Experiments find that NaAlSi3O8 (albite) has a longitudinal speed of sound of 6.02 km/s.
Experiments find that TlBr (cubic, along [110], 298 K) has a longitudinal speed of sound of 2.12 km/s.
Experiments find that Cu (rolled, isotropic) has a longitudinal speed of sound of 5.01 km/s.
Experiment gives CdI2 (P-3m1, CdI2 type, Hill average of single-crystal elastic constants, 298 K) a longitudinal speed of sound of 2.312 km/s.
Experiments find that CsAl(SO4)2(H2O)12 (Hill average of single-crystal constants, 298 K) has a longitudinal speed of sound of 3.973 km/s.
Experiments find that Mg1.86Fe0.14SiO4 (olivine, quasi-longitudinal, along [011]) has a longitudinal speed of sound of 7.976 km/s.
Experiments find that TlBr0.42I0.58 (KRS-5) has a longitudinal speed of sound of 2.11 km/s.
Experiment gives Pd81Si19 (amorphous) a longitudinal speed of sound of 4.627 km/s.